Experiment gives GaAs (crystalline) a density of 5.31 g/cm³.
Experiment gives BaTiO3 (300 K) a density of 6 g/cm³.
Experiments find that LiOH(H2O) (C2/m, monoclinic) has a density of 1.51 g/cm³.
Experiment gives K3Hg11 (Immm, α-La3Al11 type, X-ray density from lattice parameters) a density of 10.13 g/cm³.
Experiment gives Rb2TiF6 a density of 3.6 g/cm³.
Experiment gives K2Sr(SO4)2 (R-3m, kalistrontite, from X-ray cell) a density of 3.32 g/cm³.
Experiment gives Al(UO2)2(PO4)2(OH)(H2O)8 (threadgoldite, monoclinic, calculated from X-ray cell) a density of 3.33 g/cm³.
Experiments find that Ca5(PO4)3OH (P63/m, hydroxyapatite) has a density of 3.153 g/cm³.
Experiments find that UBe13 has a density of 4.37 g/cm³.
Experiments find that Mn3Al2Si3O12 has a density of 4.18 g/cm³.
Experiment gives SrSO4 (celestite, X-ray density) a density of 3.972 g/cm³.
Experiment gives TaB (Cmcm, CrB type) a density of 14.29 g/cm³.
Experiments find that TaAs2 (C2/m, NbAs2 type, X-ray density) has a density of 10.34 g/cm³.
Experiments find that BaYb2Se4 (Pnma, CaFe2O4 type) has a density of 6.83 g/cm³.
Experiment gives Eu2O3 a density of 7.42 g/cm³.
Experiments find that MgO (Fm-3m, rock-salt) has a density of 3.61 g/cm³.